{"formula": "GaAs (film, 4e+19 carriers per cm³, p-type, Si- or Ge-doped, LPE layer, Hall)", "source": "experimental", "hole mobility [cm²/(V s)]": 18}
{"formula": "Pb0.8Sn0.2Te (2.1e+19 carriers per cm³, p-type, 9.5e-4 at.% Ag, Hall, 300 K)", "source": "experimental", "hole mobility [cm²/(V s)]": 210}
{"formula": "Bi10Sb30Te60 (3.5e+19 carriers per cm³, p-type, in the basal plane, Hall, 300 K)", "source": "experimental", "hole mobility [cm²/(V s)]": 177}
{"formula": "ZnTe (F-43m, zinc blende, approximate)", "source": "experimental", "hole mobility [cm²/(V s)]": 100}
{"formula": "GaAs (2.4e+16 carriers per cm³, p-type, neutron-transmutation doped, compensated, annealed 830 C, Hall, 298 K)", "source": "experimental", "hole mobility [cm²/(V s)]": 341}
{"formula": "Si (1e+17 carriers per cm³, p-type, acceptor density 1e17 cm-3)", "source": "experimental", "hole mobility [cm²/(V s)]": 350}
{"formula": "AlAs0.16Sb0.84 (film, 1.7e+19 carriers per cm³, p-type, Be-doped, MBE, Hall, 300 K)", "source": "experimental", "hole mobility [cm²/(V s)]": 97}
{"formula": "ZnTe (298 K)", "source": "experimental", "hole mobility [cm²/(V s)]": 100}
{"formula": "BiCuSe0.92Te0.08O (polycrystal, 5.4e+18 carriers per cm³, Hall, 298 K)", "source": "experimental", "hole mobility [cm²/(V s)]": 3.04}
{"formula": "ZnSe (6.4e+12 carriers per cm³, p-type, Li-doped, as-grown from Se solvent, Hall)", "source": "experimental", "hole mobility [cm²/(V s)]": 78}
{"formula": "C (diamond, 300 K)", "source": "experimental", "hole mobility [cm²/(V s)]": 1800}
{"formula": "ZnO (film, 8.9e+15 carriers per cm³, p-type, Li-doped, on quartz)", "source": "experimental", "hole mobility [cm²/(V s)]": 1.03}
{"formula": "PbTe (maximum value, Hall, 300 K)", "source": "experimental", "hole mobility [cm²/(V s)]": 840}
{"formula": "CrSi2 (P6222, CrSi2 type, hexagonal, 300 K)", "source": "experimental", "hole mobility [cm²/(V s)]": 10}
{"formula": "InSb (intrinsic, 298 K)", "source": "experimental", "hole mobility [cm²/(V s)]": 600}
{"formula": "SiC (6H, acceptor density 1e16 cm-3, 300 K)", "source": "experimental", "hole mobility [cm²/(V s)]": 90}
{"formula": "C (Fd-3m, film, 1.3e+14 carriers per cm³, diamond, boron-doped, homoepitaxial CVD film, Hall)", "source": "experimental", "hole mobility [cm²/(V s)]": 590}
{"formula": "PbTe (2.7e+18 carriers per cm³, p-type, carrier density from 77 K Hall coefficient, Hall, 77 K)", "source": "experimental", "hole mobility [cm²/(V s)]": 15600}
{"formula": "GaP (F-43m, zincblende, intrinsic, 77 K)", "source": "experimental", "hole mobility [cm²/(V s)]": 1000}
{"formula": "InAs (298 K)", "source": "experimental", "hole mobility [cm²/(V s)]": 250}
{"formula": "ZnO (film, 1.3e+17 carriers per cm³, p-type, P-doped, PLD on c-plane sapphire)", "source": "experimental", "hole mobility [cm²/(V s)]": 1}
{"formula": "GaAs (3.8e+18 carriers per cm³, p-type, Be-implanted layer, annealed 880 C 1500 s, Hall)", "source": "experimental", "hole mobility [cm²/(V s)]": 115}
{"formula": "LaCuOSe (P4/nmm, film, 2e+20 carriers per cm³, epitaxial film, Mg-doped, 298 K)", "source": "experimental", "hole mobility [cm²/(V s)]": 4}
{"formula": "ZnO (film, 1.3e+17 carriers per cm³, p-type, Sb-doped, MBE film on Si(100), Hall, 298 K)", "source": "experimental", "hole mobility [cm²/(V s)]": 28}